Reported measurements

Ca2P2O7 (β) | experimental | melting point 1630 K
Ag2SnTe3 | experimental | melting point 590 K
Ba8Al16Ge30 (Pm-3n, type-I clathrate) | experimental | melting point 1240 K
Pb (Fm-3m, fcc) | experimental | melting point 601 K
NiSi (orthorhombic) | experimental | melting point 1270 K
Y2O3 (approximate) | experimental | melting point 2680 K
Cu2S (cubic) | experimental | melting point 1400 K
Ta5Si3 (I4/mcm, β, D8m) | experimental | melting point 2820 K
CsBr (Pm-3m, CsCl type) | experimental | melting point 905 K
Tl (β, bcc) | experimental | melting point 577 K
Zr (bcc) | experimental | melting point 2120 K
Mg (metal fibre) | experimental | melting point 923 K
MgI2 | experimental | melting point 907 K
Bi2Se3 | experimental | melting point 978 K
Be | experimental | melting point 1570 K
S (β monoclinic) | experimental | melting point 392 K
Mo (metal fibre) | experimental | melting point 2900 K
NiO | experimental | melting point 2250 K
S4N4 | experimental | melting point 458 K
UO2 (ceramic) | experimental | melting point 3070 K
WCl6 (I) | experimental | melting point 557 K
TaC (cubic) | experimental | melting point 4150 K
CaZrO3 (film, cubic, flame-sprayed coating) | experimental | melting point 2610 K
HoB6 (incongruent) | experimental | melting point 2450 K
In2Te3 (F-43m, sphalerite, high-temperature) | experimental | melting point 940 K
Fe2SiO4 (Mg2SiO4 type) | experimental | melting point 1490 K
ZrC | experimental | melting point 3810 K
O2 (solid, at 1 atm) | experimental | melting point 55 K
Al (fcc) | experimental | melting point 933 K
ICl (α) | experimental | melting point 300 K
Ag2S (beta, cubic) | experimental | melting point 1100 K
Np | experimental | melting point 910 K